Experimental results

[experimental] Li (for Na, 317 to 435 K): activation energy of diffusion = 52 kJ/mol
[experimental] SiO2 (amorphous, vitreous, molecular diffusion, for D = D0 T exp(-Q/RT), for Ne): activation energy of diffusion = 37 kJ/mol
[experimental] Ag (polycrystal, for Ga, 873 to 1213 K): activation energy of diffusion = 162.9 kJ/mol
[experimental] Pt (for Pt): activation energy of diffusion = 278 kJ/mol
[experimental] Ni0.792Fe0.208 (for Ni, 1087 to 1473 K): activation energy of diffusion = 219 kJ/mol
[experimental] Li (for Cd, 355 to 449 K): activation energy of diffusion = 62.8 kJ/mol
[experimental] Th (for Th): activation energy of diffusion = 349 kJ/mol
[experimental] Ba0.5Sr0.5Co0.8Fe0.2O3 (cubic perovskite, chemical diffusion coefficient, not tracer; oxygen-deficient (O3-delta), for O, 823 to 998 K): activation energy of diffusion = 86 kJ/mol
[experimental] CaMgSi2O6 (powder, diopside, 18O tracer, CO2 exchange, for O, 1423 to 1623 K): activation energy of diffusion = 404.6 kJ/mol
[experimental] Fe0.8514Ni0.1486 (polycrystal, for Cr, 1298 to 1548 K): activation energy of diffusion = 280.5 kJ/mol
[experimental] Mo (for Mo): activation energy of diffusion = 460 kJ/mol
[experimental] Au0.95Pt0.05 (intrinsic diffusion in a concentration gradient, for Au): activation energy of diffusion = 190.9 kJ/mol
[experimental] Fe (α, for Nb, 1053 to 1163 K): activation energy of diffusion = 295 kJ/mol
[experimental] Si (for P): activation energy of diffusion = 356 kJ/mol
[experimental] W (bulk diffusion, for Th, 2400 K): activation energy of diffusion = 503 kJ/mol
[experimental] Fe (γ (fcc), for Ni): activation energy of diffusion = 282.5 kJ/mol
[experimental] Hf (polycrystal, β, for O, 2088 to 2403 K): activation energy of diffusion = 171.2 kJ/mol
[experimental] Fe0.2471Ni0.7529 (polycrystal, for Cr, 1298 to 1548 K): activation energy of diffusion = 287.4 kJ/mol
[experimental] Ti (α, for H, 500 to 1100 K): activation energy of diffusion = 57.74 kJ/mol
[experimental] Si (for Si): activation energy of diffusion = 484.3 kJ/mol
[experimental] Ag (fcc, for Ag): activation energy of diffusion = 188.1 kJ/mol
[experimental] Al6Si2O13 (mullite, for O, 1373 to 1573 K): activation energy of diffusion = 397 kJ/mol
[experimental] Ag (for Sn, 865 to 1210 K): activation energy of diffusion = 165 kJ/mol
[experimental] H2Se (I, translational self-diffusion of molecules, for H2Se): activation energy of diffusion = 25 kJ/mol